PrBa2Cu3O6.9 (ordering of Pr sublattice, not Cu) | lab-measured | Néel temperature 14.5 K
Ca2FeMnO5 (brownmillerite, approximate; short-range order persists to 500 K) | lab-measured | Néel temperature 407 K
CuFeO2 (R-3m) | lab-measured | Néel temperature 15 K
DyBa2Cu4O8 (powder, Dy 2-D ordering, approximate) | lab-measured | Néel temperature 0.9 K
GdMnO3 (ordering of Mn3+ moments) | lab-measured | Néel temperature 40 K
(NH4)2MnF5 (canted spins; other reports differ) | lab-measured | Néel temperature 5.2 K
Co2GeO4 (Fd-3m, spinel) | lab-measured | Néel temperature 20 K
GdAlO3 (Pnma, GdFeO3-type orthorhombic perovskite) | lab-measured | Néel temperature 4 K
UAgCu4 (F-43m, AuBe5 type) | lab-measured | Néel temperature 18 K
GdFeO3 (Pnma, orthorhombic Pbnm perovskite, ordering of Gd spins only, for Gd) | lab-measured | Néel temperature 2.5 K
GdPd2Si2 | lab-measured | Néel temperature 17.7 K
Gd(OH)3 | lab-measured | Néel temperature 0.9 K
Tb (helimagnetic to paramagnetic transition) | lab-measured | Néel temperature 230 K
MnUO4 (Imma, orthorhombic Ibmm, approximate) | lab-measured | Néel temperature 44 K
TbRu2Si2 | lab-measured | Néel temperature 59 K
NpB4 (P4/mbm, ThB4 type) | lab-measured | Néel temperature 52 K
EuTiO3 (perovskite) | lab-measured | Néel temperature 5.5 K
LaTiO3 (GdFeO3 type, approximate) | lab-measured | Néel temperature 140 K
TbPd2Si (Pnma, Fe3C type) | lab-measured | Néel temperature 21 K
Ca2Fe1.28Al0.72O5 | lab-measured | Néel temperature 473 K
CeB6 (approximate; antiferroquadrupolar phase above, up to 3.2 K) | lab-measured | Néel temperature 2.3 K
Ce3Pd20Si6 (Fm-3m, Cr23C6 type, transition presumed antiferromagnetic, sample dependent) | lab-measured | Néel temperature 0.15 K
CeSb (Fm-3m, NaCl type) | lab-measured | Néel temperature 16 K
SmAlO3 | lab-measured | Néel temperature 1.3 K